Measured properties

Experiment gives PrMnO3 (upper of two transitions) a Néel temperature of 91 K.

Experiments find that Tb (approximate; antiferromagnetic between Curie and Neel points) has a Néel temperature of 229 K.

Experiment gives UNi2Al3 (incommensurate order) a Néel temperature of 5 K.

Experiments find that Gd2Br2C2 (approximate) has a Néel temperature of 35 K.

Experiments find that Mn (Fm-3m, γ (fcc), quenched) has a Néel temperature of 540 K.

Experiments find that IrMn3 (Pm-3m, L1_2) has a Néel temperature of 960 K.

Experiments find that YbPtBi (F-43m, half-Heusler) has a Néel temperature of 0.4 K.

Experiments find that Er0.95Th0.05 (P63/mmc, hcp, onset of c-axis modulated order) has a Néel temperature of 68 K.

Experiments find that CoF2 (tetragonal) has a Néel temperature of 37.7 K.

Experiment gives La2NiO4 (Cmce, orthorhombic Bmab, oxygen excess near zero, sample dependent) a Néel temperature of 327 K.

Experiments find that UAs (Fm-3m, NaCl type) has a Néel temperature of 123 K.

Experiment gives Dy2PdSi3 a Néel temperature of 7 K.

Experiment gives PrNi2As2 (LT) a Néel temperature of 11 K.

Experiment gives TbAl a Néel temperature of 72 K.

Experiments find that Ce3Pd20Si6 (Fm-3m, polycrystal, Cr23C6 type, presumably antiferromagnetic, sample dependent) has a Néel temperature of 0.31 K.

Experiment gives PbFe0.5Nb0.5O3 (perovskite) a Néel temperature of 158 K.

Experiment gives HoFeO3 (orthorhombic distorted perovskite, canted antiferromagnet, printed as Curie temperature) a Néel temperature of 643 K.

Experiments find that FeF3 (rhombohedral) has a Néel temperature of 362 K.

Experiment gives Fe3Si2O5(OH)4 (greenalite) a Néel temperature of 17 K.

Experiment gives PrMn2Si2 a Néel temperature of 348 K.

Experiment gives TmRh4B4 a Néel temperature of 0.4 K.

Experiment gives TbMnO3 (perovskite, onset of spin density wave order) a Néel temperature of 42 K.

Experiment gives TbMnO3 (onset of sinusoidal spin-density-wave order) a Néel temperature of 41 K.

Experiments find that TlMnCl3 has a Néel temperature of 118 K.

Experiments find that EuCr0.6Fe0.4O3 has a Néel temperature of 185 K.

Experiment gives CeRh2Si2 a Néel temperature of 35 K.

Experiments find that ErNi2B2C has a Néel temperature of 6.8 K.

Experiment gives NpFe2Si2 (I4/mmm, ThCr2Si2 type) a Néel temperature of 87 K.

Experiments find that Dy2BaNiO5 (polycrystal) has a Néel temperature of 59 K.

Experiments find that GdOs2Al10 has a Néel temperature of 18 K.

Experiments find that MnTe0.8Se0.2 (P63/mmc, NiAs type) has a Néel temperature of 302 K.

Experiment gives ZnCr2Se4 (Fd-3m, spinel, transition to simple spiral structure) a Néel temperature of 21 K.